{"formula": "YBa1.7Sr0.3Cu3O7 (ceramic, orthorhombic distorted perovskite, oxygen content 7-y, y not determined; sintered in air)", "source": "measured", "unit cell": "a = 3.824 Å, b = 3.887 Å, c = 11.657 Å"}
{"formula": "HgI2 (P42/nmc, red, tetragonal (C13))", "source": "measured", "unit cell": "c = 12.36 Å"}
{"formula": "Gd5(BO3.66F0.34)3F (P63/m, apatite type, O/F ratio assigned by charge balance, 293 K)", "source": "measured", "unit cell": "a = 9.002 Å, c = 6.969 Å"}
{"formula": "Fe2Si2Al9 (β, tetragonal)", "source": "measured", "unit cell": "a = 6.18 Å"}
{"formula": "Pb2Cu(OH)4Cl2", "source": "measured", "unit cell": "a = 5.84 Å, c = 5.47 Å"}
{"formula": "Fe0.98O (Fm-3m, powder, NaCl-type cubic (B1))", "source": "measured", "unit cell": "a = 4.323 Å"}
{"formula": "CuFe2O4 (Fd-3m, cubic spinel, quenched from 960 °C, 298 K)", "source": "measured", "unit cell": "a = 8.37 Å"}
{"formula": "V6Ga7 (I-43m, Cu5Zn8 type)", "source": "measured", "unit cell": "a = 9.17 Å"}
{"formula": "YB12 (Fm-3m, UB12 type)", "source": "measured", "unit cell": "a = 7.501 Å"}
{"formula": "NiTa2Se7 (123 K)", "source": "measured", "unit cell": "a = 13.827 Å, b = 3.482 Å, c = 18.577 Å"}
{"formula": "Ba2BiO4 (Fm-3m, powder, cubic double perovskite)", "source": "measured", "unit cell": "a = 8.767 Å"}
{"formula": "NaI(H2O)2", "source": "measured", "unit cell": "a = 7.161 Å, b = 6.035 Å, c = 7.282 Å"}
{"formula": "Hg(NH2)Cl (orthorhombic)", "source": "measured", "unit cell": "a = 5.167 Å, b = 6.69 Å, c = 4.357 Å"}
{"formula": "NaAlGe3O8 (high albite, 298 K)", "source": "measured", "unit cell": "a = 8.418 Å, b = 13.29 Å, c = 7.343 Å"}
{"formula": "RbIO3 (perovskite, pseudocubic one-formula cell)", "source": "measured", "unit cell": "a = 4.52 Å"}
{"formula": "Y2Co14B (P42/mnm, tetragonal, 298 K)", "source": "measured", "unit cell": "c = 11.648 Å"}
{"formula": "Ho (P63/mmc, polycrystal, hcp, 293 K)", "source": "measured", "unit cell": "c = 5.619 Å"}
{"formula": "Mg2SiO4 (forsterite (olivine), 298 K)", "source": "measured", "unit cell": "a = 4.76 Å, b = 10.23 Å, c = 5.99 Å"}
{"formula": "K2Al22O34 (P63/mmc, β-alumina)", "source": "measured", "unit cell": "a = 5.602 Å, c = 22.734 Å"}
{"formula": "RhSb2 (CoSb2 type)", "source": "measured", "unit cell": "a = 6.616 Å, b = 6.56 Å, c = 6.686 Å"}
{"formula": "Sb2O3 (valentinite, 298 K)", "source": "measured", "unit cell": "a = 4.914 Å, b = 12.468 Å, c = 5.421 Å"}
{"formula": "KInS2 (I4/mcm, TlSe type, 298 K)", "source": "measured", "unit cell": "a = 7.769 Å, c = 6.672 Å"}
{"formula": "V3Ga", "source": "measured", "unit cell": "a = 4.826 Å"}
{"formula": "Ni", "source": "measured", "unit cell": "a = 3.52 Å"}